- Be2SiO4 (phenacite, 298 K): heat capacity (measured) 22.341 cal/(mol K)
- B: heat capacity (measured) 2.64 cal/(mol K)
- Rb (body-centered cubic): heat capacity (measured) 7.36 cal/(mol K)
- C (diamond, 298 K): heat capacity (measured) 1.462 cal/(mol K)